Pt0.5Ni0.5 is a metallic conductor, and has no bandgap. For nickel phosphorus trisulfide (NiPS3), the bandgap is 1.6 eV.